Experimental results

When CaSO4 (Cmcm, at 486 nm, anhydrite, Fraunhofer F line, middle principal value, 291 K) is measured, the refractive index is 1.6.